Reported measurements

Measurements on H2O (P63/mmc, ice Ih, 133.15 K) yield a thermal conductivity of 0.049 W/(cm K).
By experiment, one obtains for C (Fd-3m, diamond, type IIb, unirradiated, 320 K) a thermal conductivity of 20.1 W/(cm K).
Measurements on Th (298 K) yield a thermal conductivity of 0.6 W/(cm K).
By experiment, one obtains for Ti (at least 99.9% pure, 10 K) a thermal conductivity of 0.144 W/(cm K).